LaCu3Fe3.25Mn0.75O12 (quadruple perovskite, linear, across charge-transfer transition, 300 to 340 K) | experimental | linear thermal expansion coefficient -22 10⁻⁶/K